## CsN3 (I4/mcm, for N-N)
Measured results
bond length: 1.15 Å

## Na5InO4 (Pmmn, β, shorter of two In-O distances, for In-O)
Measured results
bond length: 2.06 Å

## BaO2 (2 nearest O; 8 more O farther away, for Ba-O)
Measured results
bond length: 2.68 Å

## U2RuSi3 (P6/mmm, hP12-U2RuSi3 type, average structure, puckering of Si rings ignored, for Si-Si)
Measured results
bond length: 2.342 Å